Measured properties

## Ni (2p3/2, clean metallic surface, for Ni)
Lab-measured results
core-level binding energy: 852.7 eV

## Th (4f7/2, for Th)
Lab-measured results
core-level binding energy: 333.1 eV

## LaMnO3.15 (powder, 1s, lattice oxide component, for O)
Lab-measured results
core-level binding energy: 529.2 eV

## Yb (3p3/2, for Yb)
Lab-measured results
core-level binding energy: 1949 eV

## TiO2 (Ti 2p3/2, for Ti)
Lab-measured results
core-level binding energy: 459 eV

## CsBr (5p3/2, for Cs)
Lab-measured results
core-level binding energy: 10.2 eV

## C (monolayer, graphene, C-C bond component, for C)
Lab-measured results
core-level binding energy: 284 eV

## SnS2 (3d3/2, C 1s read at 286.5 eV, for Sn)
Lab-measured results
core-level binding energy: 495.4 eV